Measured properties

By experiment, one obtains for Fe0.5Co0.5 (nominal 50% Co) a saturation magnetisation of 2.4 T.
By experiment, one obtains for Co3Pt a saturation magnetisation of 1.382 T.
Measurements on La0.7Sr0.3MnO3 (rhombohedral perovskite, not the low-temperature value) yield a saturation magnetisation of 0.553 T.
Measurements on Er3Fe4.3Ga0.7O12 (film) yield a saturation magnetisation of 0.0132 T.
Measurements on Fe3Al yield a saturation magnetisation of 1.4 T.
By experiment, one obtains for Fe0.5Co0.5 (saturation flux density, 300 K) a saturation magnetisation of 2.45 T.
By experiment, one obtains for Sm0.10Y1.92Ca0.98Ge0.98Fe4.02O12 (film, garnet) a saturation magnetisation of 0.0163 T.
By experiment, one obtains for Co a saturation magnetisation of 1.68 T.
By experiment, one obtains for MnAl (298 K) a saturation magnetisation of 0.75 T.
Measurements on Mg0.8Zn0.2Mn0.11Fe1.36O4 (ceramic, 298 K) yield a saturation magnetisation of 0.285 T.
By experiment, one obtains for Gd0.537Au0.463 (amorphous) a saturation magnetisation of 1.76 T.
By experiment, one obtains for MgFe2O4 (Fd-3m, inverse spinel, 298 K) a saturation magnetisation of 0.226 T.
By experiment, one obtains for SrFe12O19 (M-type hexagonal ferrite, flame-fusion crystal, SrO:Fe2O3 1:5.8, 4% Fe2+, along c) a saturation magnetisation of 0.485 T.
Measurements on Dy (0 K) yield a saturation magnetisation of 3.657 T.
By experiment, one obtains for Fe3O4 (spinel) a saturation magnetisation of 0.62 T.
Measurements on Sr2Fe30O46 (X-type hexaferrite, 300 K) yield a saturation magnetisation of 0.474 T.